{"formula": "GaAs (Cr2+, bulk Cr-doped, for Cr, 10 K)", "source": "lab-measured", "defect level above the valence band [eV]": 0.75}
{"formula": "GaP (deep acceptor, thermal activation energy of hole concentration, p-type, for Fe)", "source": "lab-measured", "defect level above the valence band [eV]": 0.7}